Values from experiment

C (powder, graphite, graphitized carbon black, isosteric heat, for cis-oct-2-ene) by measurement -> heat of adsorption 12 kcal/mol
Mo (physisorption, for Xe) by measurement -> heat of adsorption 8 kcal/mol
Cu (powder, initial heat, metal powder, for H2) by measurement -> heat of adsorption 9 kcal/mol
NiO (initial heat, fast chemisorption, for CO) by measurement -> heat of adsorption 26 kcal/mol